Laboratory data

[measured] CdSe (deep donor, Fe2+ to Fe3+ + e, for Fe): defect level below the conduction band = 1.2 eV
[measured] Ge (acceptor, second of three levels, for Au): defect level below the conduction band = 0.2 eV
[measured] Si (acceptor (-/0), interstitial, for Mn): defect level below the conduction band = 0.11 eV
[measured] Si (for vacancy-oxygen pair (A-center)): defect level below the conduction band = 0.17 eV
[measured] ZnO (wurtzite, donor, for O vacancy): defect level below the conduction band = 0.3 eV
[measured] ZnO (P63mc, wurtzite, donor, for Ga): defect level below the conduction band = 0.06 eV
[measured] Ge (donor, for As): defect level below the conduction band = 0.013 eV
[measured] Si (labelled D (electron trap), implanted impurity, for Nb): defect level below the conduction band = 0.26 eV
[measured] Si (double acceptor, -/2- level, for Zn): defect level below the conduction band = 0.52 eV
[measured] Si (donor, ionization energy, for Sb): defect level below the conduction band = 0.039 eV
[measured] Si (for substitutional Pd-interstitial Fe pair): defect level below the conduction band = 0.32 eV
[measured] Si (donor level, light-induced BO defect, negative-U, for boron-oxygen defect): defect level below the conduction band = 0.41 eV
[measured] KI (2+ ground state, optical photoionization threshold, approximate, for Eu, 298 K): defect level below the conduction band = 4.7 eV
[measured] SiC (P63mc, 4H, single donor (+/0), originally assigned as acceptor, for W): defect level below the conduction band = 1.43 eV
[measured] Si (nitrogen-related level, float-zone n-type annealed at 750 C, for N): defect level below the conduction band = 0.37 eV
[measured] InP (deep acceptor, Fe3+/Fe2+ (5E level), In site, thermal activation energy, semi-insulating, for Fe): defect level below the conduction band = 0.64 eV